Q: What electron mass has been measured for GaAs (300 K)?
A: 0.068 m_e.